Reported measurements

FeAl2O4 (hercynite, spinel, 298 K) | experimental | elastic constant C11 266 GPa